## ZnF2
Measured results
melting point: 1148 K

## HfC (Fm-3m, B1)
Measured results
melting point: 4220 K

## Na2WO4
Measured results
melting point: 969 K

## Rb4Th(MoO4)4
Measured results
melting point: 988 K

## CeAl4
Measured results
melting point: 1518 K

## K2CrO4 (hexagonal)
Measured results
melting point: 1241.5 K

## B4C
Measured results
melting point: 2722 K

## AgBr (approximate value)
Measured results
melting point: 700 K

## Al2Ce
Measured results
melting point: 1753 K

## NaCN
Measured results
melting point: 836.8 K

## K2Si4O9 (β)
Measured results
melting point: 1043 K

## In2S3 (β, cubic)
Measured results
melting point: 1363 K

## COSe (freezing point)
Measured results
melting point: 151 K

## K3Sb
Measured results
melting point: 1085 K

## Co2SiO4
Measured results
melting point: 1690 K

## GeCl4
Measured results
melting point: 223.65 K

## Cu2SnTe3 (melting or peritectic decomposition)
Measured results
melting point: 683 K

## PbO
Measured results
melting point: 1163 K

## Ge2Sb2Te5 (liquidus temperature)
Measured results
melting point: 903 K

## Rn (cubic closest-packed)
Measured results
melting point: 202 K

## InBr (orthorhombic)
Measured results
melting point: 563.15 K

## Hg (solid, triple point, ITS-90 fixed point)
Measured results
melting point: 234.32 K

## Al2Gd
Measured results
melting point: 1798 K

## W5Si3 (I4/mcm, D8m)
Measured results
melting point: 2593 K

## ZnP2 (tetragonal)
Measured results
melting point: 1255 K

## Ti2O3
Measured results
melting point: 2112 K

## Yb2O3
Measured results
melting point: 2608 K

## PbF2 (β)
Measured results
melting point: 1103 K

## Sc2O3 (Ia-3, bixbyite)
Measured results
melting point: 2678 K

## SrO (approximate)
Measured results
melting point: 2900 K

## Th
Measured results
melting point: 2022 K

## KNbO3
Measured results
melting point: 1333 K